Measured properties

[experimental] SiO2: band gap = 8.8 eV
[experimental] B (298 K): band gap = 1.5 eV